Measured properties

compound, source, diffusion prefactor D0 [cm²/s]
"KAlSi3O8 (microcline, for O, 673 to 973 K)", experimental, 2.8e-06